| formula | Néel temperature [K], lab-measured |
|---|---|
| Cr2O3 | 305 |
| GdTl3 (in 6.5 kOe field) | 13 |
| Pr3Pd20Ge6 (Fm-3m, Cr23C6 type, 4a site Pr ordering, zero field) | 0.077 |
| HoFeO3 | 643 |
| TbPd2Ge2 | 4.2 |
| MnSe | 160 |
| FeOOH (goethite (α)) | 400 |
| Tm (hexagonal, longitudinal spin wave to paramagnetic) | 56 |
| UPt3 (hexagonal, approximate) | 5 |
| Cr0.94Ru0.06 | 568 |
| CeNi12B6 | 1.85 |
| ErAs (Fm-3m, rock-salt) | 4 |